Reported measurements

- EuGa2Se4 (orthorhombic): density (experimental) 5.5 g/cm³
- Cu3(CO3)2(OH)2 (P21/c, azurite): density (experimental) 3.8 g/cm³
- KYbSiS4 (monoclinic, calculated from X-ray cell): density (experimental) 3.6 g/cm³
- PuOCl (P4/nmm, tetragonal, PbFCl type): density (experimental) 8.8 g/cm³
- ZnF2 (tetragonal): density (experimental) 5 g/cm³
- Mg3Si4O10(OH)2 (C2/c, talc): density (experimental) 2.7 g/cm³
- NiTi (powder, low-temperature monoclinic, X-ray density): density (experimental) 6.5 g/cm³
- (ZrO2)0.98(Y2O3)0.02 (ceramic, tetragonal, sintered): density (experimental) 6 g/cm³